Values from experiment

Experiment gives Si (along [111], 293 K) a Young's modulus of 185.7 GPa.
Experiment gives Pt0.826Rh0.174 (polycrystal, melted, annealed, Pt-10 wt% Rh, 298 K) a Young's modulus of 189 GPa.
Experiment gives GaAs (along [100]) a Young's modulus of 85.3 GPa.
Experiment gives SiO2 (amorphous, drawn silica glass fibre) a Young's modulus of 73.5 GPa.